Laboratory data

In the laboratory, Li (99.8% 7Li isotope, 293 K) shows a density of 0.537 g/cm³.
According to lab measurements, Ca2H(PO4)(SO4)(H2O)4 (ardealite) has a density of 2.3 g/cm³.
In the laboratory, ThN shows a density of 11.9 g/cm³.
According to lab measurements, CoI2 (α) has a density of 5.584 g/cm³.
In the laboratory, B (black) shows a density of 2.34 g/cm³.
According to lab measurements, CdCO3 (R-3c, otavite, calcite type, specific gravity) has a density of 4.96 g/cm³.
According to lab measurements, Al2O3 (corundum, natural, impure) has a density of 3.95 g/cm³.
In the laboratory, MgNa2(SO4)2(H2O)4 (astrakanite) shows a density of 2.23 g/cm³.
According to lab measurements, CuCN (orthorhombic) has a density of 2.91 g/cm³.
According to lab measurements, Sb (printed as specific gravity, 293 K) has a density of 6.7 g/cm³.
According to lab measurements, CuS (covellite) has a density of 4.682 g/cm³.
According to lab measurements, Th (arc-melted iodide metal, 293 K) has a density of 11.66 g/cm³.
In the laboratory, LaCo5 (approximate) shows a density of 8.03 g/cm³.
According to lab measurements, Ca48Mg16Al3(BO3)15(CO3)18(SiO4)12Cl2(OH)6(H2O)3 (harkerite) has a density of 2.959 g/cm³.
In the laboratory, NbB2 (hexagonal) shows a density of 6.9 g/cm³.
In the laboratory, Pb5(AsO4)3Cl (mimetite) shows a density of 7.24 g/cm³.